composition & method & density [g/cm³] \\
\hline
Fe0.23Ni0.77 (composition converted from 78 wt% Ni) & experiment & 8.6 \\